Reported measurements

Ba3Co2Fe24O41 (Z-type, X-ray density) was studied experimentally, and its density equals 5.3 g/cm³.
As measured, Al13Co4 (Cm, η, C-centred monoclinic, Al-deficient crystal, 43.85 wt% Co) is found to have a density of 3.8 g/cm³.
TiO2 (P42/mnm, rutile, theoretical full density) was studied experimentally, and its density equals 4.2 g/cm³.
As measured, Ge3SbInTe6 (trigonal, X-ray density from lattice parameters) is found to have a density of 6.4 g/cm³.
Bi0.9Lu0.1FeO3 (ceramic, X-ray density, nominal composition, minor impurity phases present) was studied experimentally, and its density equals 8.3 g/cm³.
Ru (relative density) was studied experimentally, and its density equals 12 g/cm³.
Ga was studied experimentally, and its density equals 6 g/cm³.
MoC (η, hexagonal L'3) was studied experimentally, and its density equals 9.2 g/cm³.
ZnWO4 (wolframite) was studied experimentally, and its density equals 7.9 g/cm³.
Cu (given as specific gravity) was studied experimentally, and its density equals 8.9 g/cm³.
Ca0.29Na0.71Al1.29Si2.71O8 (plagioclase feldspar, natural mineral) was studied experimentally, and its density equals 2.6 g/cm³.
Cu2GeSe3 (tetragonal, X-ray density from lattice parameters) was studied experimentally, and its density equals 5.6 g/cm³.
As measured, Cu2GeS3 (β, cubic, experimental) is found to have a density of 4.5 g/cm³.
CsI (Na- or Tl-doped scintillator) was studied experimentally, and its density equals 4.5 g/cm³.
Al3(PO4)2(OH)3(H2O)5 (wavellite, from specific gravity) was studied experimentally, and its density equals 2.4 g/cm³.
As measured, MgAl2O4 (ceramic, spinel, transparent ceramic) is found to have a density of 3.6 g/cm³.